Measured properties

Task: give the experimental result for Co68Ni24Zn2P6 (film, electroless deposited recording film).
Answer: saturation magnetisation 0.94 T

Task: give the experimental result for Fe0.562Ni0.438 (45 wt% Ni).
Answer: saturation magnetisation 1.6 T

Task: give the experimental result for ErFeO3 (orthoferrite, weak net moment of canted antiferromagnet).
Answer: saturation magnetisation 0.0082 T

Q: What saturation magnetisation has been measured for Fe3O4 (magnetite)?
A: 0.55 T.

Task: give the experimental result for Fe0.834Al0.166 (slow-cooled to room temperature).
Answer: saturation magnetisation 1.7 T

Q: What saturation magnetisation has been measured for Fe4N (fcc Fe4N)?
A: 1.7 T.

Q: What saturation magnetisation has been measured for GdCl3 (Y(OH)3 type)?
A: 0.84 T.

Task: give the experimental result for Co (P63/mmc, hcp, saturation at absolute zero, 0 K).
Answer: saturation magnetisation 1.8 T

Task: give the experimental result for PtCo (disordered fcc).
Answer: saturation magnetisation 0.87 T

Q: What saturation magnetisation has been measured for SrFe12O19 (293 K)?
A: 0.43 T.

Q: What saturation magnetisation has been measured for Fe (commercial-purity iron, 298 K)?
A: 2.2 T.

Task: give the experimental result for Fe80B20 (amorphous, saturation induction, 298 K).
Answer: saturation magnetisation 1.6 T